UO2 (recommended from 14 experimental studies) by measurement -> melting point 3120 K
CeSb by measurement -> melting point 2080 K
ZnIn2Te4 by measurement -> melting point 1080 K
MgO by measurement -> melting point 3070 K
CaTiSiO5 by measurement -> melting point 1660 K
Nd3Ga5O12 by measurement -> melting point 1830 K
Yb by measurement -> melting point 1090 K
PuC (incongruent) by measurement -> melting point 1880 K
Be3Al2Si6O18 (beryl) by measurement -> melting point 1720 K
LiBH4 by measurement -> melting point 541 K
NaNO2 by measurement -> melting point 558 K
LiYF4 (tetragonal) by measurement -> melting point 1090 K